Pd4Se has no energy gap: it is a metal. What is the energy gap of La2PbSe4? It is 1.26 eV.